Experimental results

In the laboratory, Sn (extrapolated to infinite temperature) shows a Debye temperature of 160 K.
According to lab measurements, Mn (P4132, β-Mn) has a Debye temperature of 330 K.